Reported measurements

- Fe85Ga10.6Al4.4 (slow cooled from 1000 C): saturation magnetisation (lab-measured) 1.72 T
- Ni0.488Fe0.512 (50 wt% Ni permalloy, textured, 298 K): saturation magnetisation (lab-measured) 1.55 T
- Ni: saturation magnetisation (lab-measured) 0.638 T
- Fe2O3 (hematite, weak ferromagnetism, approximate, sample dependent, 298 K): saturation magnetisation (lab-measured) 0.00276 T
- BaFe18O27 (0 K): saturation magnetisation (lab-measured) 0.653 T
- Y2SmFe5O12 (Ia-3d, garnet): saturation magnetisation (lab-measured) 0.171 T
- Gd3Fe5O12 (Ia-3d, garnet, 293 K): saturation magnetisation (lab-measured) 0.005 T
- FeCo (approximate value, 50% Co): saturation magnetisation (lab-measured) 2.4 T